RuTe2 is known to have an energy gap of 0.25 eV.

The energy gap of CeRu4As12 is 0.1 eV.

RuSb is a metallic conductor, and has no energy gap.

ZrRuP has no energy gap: it is a metal.